Measured properties

Si (Fd-3m, diamond) was studied experimentally, and its highest zone-centre phonon equals 16 THz.

As measured, Zn (P63/mmc, hcp, Γ3+ mode, 80 K) is found to have a highest zone-centre phonon of 4.6 THz.